When NH4H2AsO4 (tetragonal, paraelectric, along a, 223 to 323 K) is measured, the linear thermal expansion coefficient is 27.4 10⁻⁶/K.
When Pu (α, mean value) is measured, the linear thermal expansion coefficient is 56 10⁻⁶/K.
Researchers measured Cr and found that its linear thermal expansion coefficient is 6.3 10⁻⁶/K.
Researchers measured SiO2 (amorphous, vitreous silica) and found that its linear thermal expansion coefficient is 0.558 10⁻⁶/K.
When Ba8Pd3.9Si42.1 (Pm-3n, type-I clathrate, 150 to 300 K) is measured, the linear thermal expansion coefficient is 6.96 10⁻⁶/K.
When Mo2C (orthorhombic, along c, 298 K) is measured, the linear thermal expansion coefficient is 8.2 10⁻⁶/K.
Researchers measured CuI (F-43m, sphalerite) and found that its linear thermal expansion coefficient is 19.2 10⁻⁶/K.
Researchers measured MgAl2O4 (ceramic, spinel, commercial ceramic, nominal composition, density 3.3 g/cm3, 313 to 1073 K) and found that its linear thermal expansion coefficient is 8.8 10⁻⁶/K.